Task: give the experimental result for Na4P2O7.
Answer: heat of fusion 58 kJ/mol

Q: What heat of fusion has been measured for CaB4O7?
A: 113.4 kJ/mol.

Task: give the experimental result for YbCl3.
Answer: heat of fusion 35.35 kJ/mol

Task: give the experimental result for SrBr2 (I).
Answer: heat of fusion 10.46 kJ/mol

Q: What heat of fusion has been measured for Pd?
A: 17.2 kJ/mol.

Q: What heat of fusion has been measured for AuZn?
A: 24.6 kJ/mol.

Q: What heat of fusion has been measured for Mg3Al2Si3O12 (pyrope, metastable congruent melting at 1500 K)?
A: 243 kJ/mol.

Q: What heat of fusion has been measured for Na2CO3?
A: 29.28 kJ/mol.

Q: What heat of fusion has been measured for NaClO3?
A: 21.96 kJ/mol.

Q: What heat of fusion has been measured for YbCl3?
A: 35.4 kJ/mol.

Task: give the experimental result for WCl6.
Answer: heat of fusion 6.7 kJ/mol

Q: What heat of fusion has been measured for CNCl?
A: 9.372 kJ/mol.

Task: give the experimental result for Na2SO4(H2O)10.
Answer: heat of fusion 79 kJ/mol

Task: give the experimental result for NH3 (solid).
Answer: heat of fusion 5.6 kJ/mol

Task: give the experimental result for Np (γ).
Answer: heat of fusion 3.1986 kJ/mol

Q: What heat of fusion has been measured for SrBr2?
A: 10 kJ/mol.